Reported measurements

- Be (near room temperature): heat capacity (experimental) 16 J/(mol K)
- Ag2Se (α, 298 K): heat capacity (experimental) 81 J/(mol K)
- Tl (P63/mmc, hcp, 298 K): heat capacity (experimental) 26 J/(mol K)
- Pb (on cooling, 323 K): heat capacity (experimental) 26 J/(mol K)
- Na2S2O3(H2O)5: heat capacity (experimental) 362 J/(mol K)
- Ta (300 K): heat capacity (experimental) 25 J/(mol K)
- Fe (298 K): heat capacity (experimental) 24 J/(mol K)
- NH4I (Fm-3m, rock-salt (B1), 298 K): heat capacity (experimental) 82 J/(mol K)
- HgI2 (red, 273 K): heat capacity (experimental) 77 J/(mol K)
- Ni (298.15 K): heat capacity (experimental) 26 J/(mol K)
- V (Im-3m, bcc, 298 K): heat capacity (experimental) 25 J/(mol K)
- CaAl2O4 (298.15 K): heat capacity (experimental) 121 J/(mol K)
- ZrSiO4 (zircon, mean over range, 294 to 324 K): heat capacity (experimental) 101 J/(mol K)
- Mg (mean over 0-100 C, 273 to 373 K): heat capacity (experimental) 25 J/(mol K)
- C (Fd-3m, film, diamond, high-quality CVD film, 300 K): heat capacity (experimental) 6.2 J/(mol K)
- Cu (conductor-grade copper, 293 K): heat capacity (experimental) 24 J/(mol K)